Fe(ClO4)2(H2O)6 (low-temperature phase, below transition at 243 K on cooling; sign negative, for Fe) was studied experimentally, and its quadrupole splitting equals 3.1 mm/s.
FeS2 (Pa-3, pyrite, mineral in coal, for Fe, 298 K) was studied experimentally, and its quadrupole splitting equals 0.62 mm/s.
As measured, XeF2 (solid, 129Xe, for Xe) is found to have a quadrupole splitting of 42 mm/s.
Li1.31FeS2 (iron site 3, 27% intensity, for Fe) was studied experimentally, and its quadrupole splitting equals 0.37 mm/s.
As measured, Fe2O3 (γ (maghemite), for Fe, 298 K) is found to have a quadrupole splitting of 0.06 mm/s.
As measured, KAu(CN)2I2 (liquid helium temperature, for Au) is found to have a quadrupole splitting of 5.87 mm/s.
CaLaBa(Cu0.99Fe0.01)3O7 (P4/mmm, polycrystal, tetragonal, species B, Cu(2) quasi-octahedral plane site, aged 12 years, for Fe, 298 K) was studied experimentally, and its quadrupole splitting equals 0.45 mm/s.
As measured, Ca0.6Fe1.4Si2O6 (pyroxene, Fe2+ at M1, 1Fe2Ca neighbours, synthetic, for Fe, 298 K) is found to have a quadrupole splitting of 2.431 mm/s.
Ce3Fe25.0Cr4.0 (Fe site group 3 of 5, for Fe, 4.2 K) was studied experimentally, and its quadrupole splitting equals 0.01 mm/s.
As measured, MnFe2(PO4)2(OH)2(H2O)6 (manganostrunzite, Fe3+, Fe(2) site, for Fe, 298 K) is found to have a quadrupole splitting of 0.63 mm/s.
Na2MgFeF7 (powder, for Fe, 4 K) was studied experimentally, and its quadrupole splitting equals 0.49 mm/s.
Fe2F5(H2O)2 (Fe2+ site, for Fe, 293 K) was studied experimentally, and its quadrupole splitting equals 2.57 mm/s.